Laboratory data

SiC (film, 4H, n-type epilayer, contact annealed near 700 K for several hours, Ir silicides formed, with Ir) by measurement -> Schottky barrier for electrons 1.4 eV